Laboratory data

LaNi3.55Mn0.4Al0.3Fe0.75 (P6/mmm, CaCu5 type, annealed at 1000 °C for 12 days) was studied experimentally, and its unit cell equals a = 5.092 Å, c = 4.066 Å.
As measured, GeSe (orthorhombic, GeS type) is found to have a unit cell of a = 4.383 Å, b = 3.832 Å, c = 10.821 Å.
Ni50Mn25Ga20Fe5 (7M martensite, as-prepared microwire, coexisting with austenite, 298 K) was studied experimentally, and its unit cell equals a = 6.123 Å, b = 5.804 Å, c = 5.546 Å.
As measured, Pd3P0.80 (cementite type (D0_11), random phosphorus vacancies) is found to have a unit cell of a = 5.702 Å, b = 7.537 Å, c = 5.119 Å.
As measured, HAl11O17 (P63/mmc, β-alumina, ion-exchanged from Na β-alumina with about 25% excess soda) is found to have a unit cell of a = 5.602 Å, c = 22.677 Å.
Dy6Mn23H23 was studied experimentally, and its unit cell equals a = 12.898 Å.
As measured, GdSI (hexagonal) is found to have a unit cell of a = 10.73 Å.
As measured, MgSO4(H2O) (kieserite) is found to have a unit cell of a = 6.9 Å, c = 7.54 Å.
MnS (face-centred cubic) was studied experimentally, and its unit cell equals a = 5.2 Å.
As measured, SmS (film, semiconducting, polycrystalline film) is found to have a unit cell of a = 5.96 Å.
Al was studied experimentally, and its unit cell equals a = 4.032 Å.
TiCo2 (Fd-3m, C15 Laves) was studied experimentally, and its unit cell equals a = 6.706 Å.
CuCr2Se4 (Fd-3m, spinel, normal spinel) was studied experimentally, and its unit cell equals a = 10.357 Å.
As measured, Mn2NiGa (F-43m, cubic parent phase, Hg2CuTi type) is found to have a unit cell of a = 5.907 Å.
As measured, KFeBP2O8(H2O)3 (hexagonal) is found to have a unit cell of a = 9.51 Å, c = 15.952 Å.
Pb3Sc(PO4)3 (I-43d, powder, eulytite) was studied experimentally, and its unit cell equals a = 10.22 Å.